U (alpha, 293 K) by measurement -> elastic constant C44 125 GPa
KC8 (stage-1, from TA phonon dispersion slope, 295 K) by measurement -> elastic constant C44 2.8 GPa
MgO (Fm-3m, rock-salt) by measurement -> elastic constant C44 154 GPa
(ZrO2)0.8212(Y2O3)0.1788 (cubic, 973 K) by measurement -> elastic constant C44 56 GPa
SiO2 (α-quartz) by measurement -> elastic constant C44 58 GPa
Ni (Fm-3m, fcc, adiabatic, 298 K) by measurement -> elastic constant C44 113 GPa
In (I4/mmm, body-centered tetragonal, adiabatic, 298 K) by measurement -> elastic constant C44 6.5 GPa
C (P63/mmc, graphite) by measurement -> elastic constant C44 4 GPa
Ti0.731Nb0.224Zr0.019Ta0.007O0.019 (Im-3m, β (bcc)) by measurement -> elastic constant C44 34 GPa
Cu0.909Zn0.091 (300 K) by measurement -> elastic constant C44 72 GPa
NaCl (halite, 298 K) by measurement -> elastic constant C44 13 GPa
K (300 K) by measurement -> elastic constant C44 1.9 GPa